When Na2B4O5(OH)4(H2O)3 (at 589 nm, tincalconite, along c) is measured, the refractive index is 1.47. When BaSiO3(H2O)6 (at 589 nm, orthorhombic, approximate, greatest principal value) is measured, the refractive index is 1.549. When Cs2SO4 (Pnma, at 589 nm, orthorhombic, greatest principal value) is measured, the refractive index is 1.5662. When CaCO3 (R-3c, at 1000 nm, calcite, in the basal plane) is measured, the refractive index is 1.644. Researchers measured Ca(UO2)4(SO4)2(OH)6(H2O)6 (at 589 nm, rabejacite, middle principal value) and found that its refractive index is 1.71. Researchers measured KLa(SO4)2(H2O) (P21/c, at 591 nm, greatest principal value, 298 K) and found that its refractive index is 1.604. When NaOH (at 589 nm, orthorhombic, greatest principal value) is measured, the refractive index is 1.472. When SrMoO4 (at 589 nm, in the basal plane) is measured, the refractive index is 1.921.